In the laboratory, Al (for Al) shows a diffusion prefactor D0 of 0.17 cm²/s.

In the laboratory, Hf (β, for C, 2093 to 2403 K) shows a diffusion prefactor D0 of 0.042 cm²/s.

According to lab measurements, CaF2 (for F, 633 to 943 K) has a diffusion prefactor D0 of 0.00011 cm²/s.

In the laboratory, ZnO (possibly enhanced by gamma radiation from tracer source, for Zn, 928 to 1643 K) shows a diffusion prefactor D0 of 3.5 cm²/s.

In the laboratory, Fe (α, for C) shows a diffusion prefactor D0 of 0.0079 cm²/s.

In the laboratory, Li (polycrystal, for Ga, 389 to 446 K) shows a diffusion prefactor D0 of 0.21 cm²/s.

According to lab measurements, Si (interstitial diffusion, for He) has a diffusion prefactor D0 of 0.11 cm²/s.

According to lab measurements, Ni0.948Cr0.052 (for C, 873 to 1173 K) has a diffusion prefactor D0 of 0.3 cm²/s.

In the laboratory, Fe0.962Ni0.038 (γ, 0.06 wt% C, for Ni, 1323 to 1573 K) shows a diffusion prefactor D0 of 0.46 cm²/s.

In the laboratory, Cr (for Mo, 1373 to 1673 K) shows a diffusion prefactor D0 of 0.0027 cm²/s.

According to lab measurements, Mo0.162Nb0.838 (intrinsic diffusion coefficient, for Mo) has a diffusion prefactor D0 of 1100 cm²/s.

In the laboratory, Fe0.547Ni0.453 (polycrystal, for Ni, 1258 to 1578 K) shows a diffusion prefactor D0 of 8 cm²/s.

In the laboratory, Au (for Hg, 873 to 1300 K) shows a diffusion prefactor D0 of 0.12 cm²/s.

According to lab measurements, U0.1Zr0.9 (γ, chemical interdiffusion, for U-Zr, 1223 to 1348 K) has a diffusion prefactor D0 of 0.0078 cm²/s.

According to lab measurements, K (for Au, 279 to 326 K) has a diffusion prefactor D0 of 0.0013 cm²/s.

According to lab measurements, NdPO4 (P21/c, monazite, 3He, synthetic, for He) has a diffusion prefactor D0 of 12 cm²/s.

In the laboratory, Hf (Im-3m, β (bcc), for N) shows a diffusion prefactor D0 of 0.008 cm²/s.

In the laboratory, Pb (effective diffusivity from AuPb3 precipitation in supersaturated Pb(Au), far below extrapolated high-temperature diffusivity, for Au, 293 to 403 K) shows a diffusion prefactor D0 of 45 cm²/s.

According to lab measurements, Fe (Fm-3m, γ, for Fe) has a diffusion prefactor D0 of 1.3 cm²/s.

According to lab measurements, Cr0.26Fe0.74 (polycrystal, for Cr, 1123 to 1693 K) has a diffusion prefactor D0 of 0.16 cm²/s.

According to lab measurements, Si (boron below 1e19 cm-3, for B) has a diffusion prefactor D0 of 3.2 cm²/s.

According to lab measurements, Ag0.937Cd0.063 (for Cd, 844 to 1195 K) has a diffusion prefactor D0 of 0.33 cm²/s.

In the laboratory, V (Im-3m, bcc, dilute limit, for H) shows a diffusion prefactor D0 of 0.00031 cm²/s.

According to lab measurements, GaAs (intrinsic, As4 pressure about 1 atm, for Ga, 1073 to 1473 K) has a diffusion prefactor D0 of 0.64 cm²/s.